Values from experiment

Sc2O3 (Ia-3, cubic, ultraviolet cutoff at 215 nm) | experimental | optical gap 5.7 eV
TiO2 (I41/amd, powder, anatase, doped with 0.9% V, diffuse reflectance) | experimental | optical gap 2.4 eV
WO3 | experimental | optical gap 2.8 eV
Si (amorphous, film, sputtered at 200 C, from linear extrapolation of sqrt(eps2)) | experimental | optical gap 1.0 eV
Zn0.88Mg0.05Be0.03Ga0.04O (film, Ga-doped conducting film, sputtered at room temperature) | experimental | optical gap 3.8 eV
ZnO (film, Tauc-Lorentz gap, deposited at room temperature, annealed at 500 °C, spectroscopic ellipsometry) | experimental | optical gap 3.2 eV
GeS2 (amorphous, approximate, 298 K) | experimental | optical gap 3.2 eV
SiO2 (crystalline, absorption energy) | experimental | optical gap 9.3 eV
ZnO | experimental | optical gap 3.4 eV
Se (amorphous, film, obliquely deposited, before annealing, fit exponent n = 1.00, optical absorption) | experimental | optical gap 2.0 eV
AgGaS2 (77 K) | experimental | optical gap 2.7 eV
ZnO (film, degenerately Al-doped, highly conductive, Burstein-Moss shifted, magnetron sputtered, optical transmission) | experimental | optical gap 3.7 eV
TlBr (threshold of indirect exciton absorption tail, optical absorption, 2 K) | experimental | optical gap 2.6 eV
Cu2Mg0.6Zn0.4SnS4 (film, direct allowed, Tauc plot) | experimental | optical gap 1.3 eV
Cu7GeS5I (approximate) | experimental | optical gap 2.4 eV
Si (2e+18 carriers per cm³, p-type, doped; energy where absorption is 10 cm-1, photothermal deflection spectroscopy) | experimental | optical gap 1.1 eV